## SbCl3 (293 K)
Experimental results
static permittivity: 5.34

## Ti0.77Cu0.0767Nb0.1533O2 (ceramic, microwave, 2 wt% B2O3 sintering aid)
Experimental results
static permittivity: 95.7

## CsBr
Experimental results
static permittivity: 6.51

## Sr3MgTa2O9 (ceramic, at microwave frequency)
Experimental results
static permittivity: 22